Task: give the experimental result for NdS (Fm-3m, NaCl type).
Answer: unit cell a = 5.715 Å

Task: give the experimental result for SnO2 (rutile).
Answer: unit cell a = 4.74 Å, c = 3.188 Å

Q: What unit cell has been measured for Cu2CdSiSe4 (orthorhombic, low-temperature modification)?
A: b = 6.841 Å.

Task: give the experimental result for CrSBr0.67Cl0.33 (100 K).
Answer: unit cell a = 4.759 Å, c = 7.805 Å